Experimental results

formula	saturation magnetisation (experimental) [T]
Eu0.69Tb0.01Y2.3Ga1.15Fe3.85O12 (film, garnet, 3.80 um thick film)	0.0192
Fe80.5B12Si7C0.5 (amorphous)	1.62
Fe (powder, acicular recording particles, rounded value)	2
BaGa0.4Fe11.6O19 (ceramic, M-type hexaferrite, sintered at 920 C with 3 wt% Bi2O3, about 4-7% porosity, fields to 15 kOe, 298 K)	0.31528
Fe0.78Al0.22	1.33
Fe0.452Ni0.548 (composition converted from nominal wt% Ni)	1.5
Tb3Fe5O12 (Ia-3d, garnet, 300 K)	0.0331
Fe80P16B1C3 (amorphous, 298 K)	1.49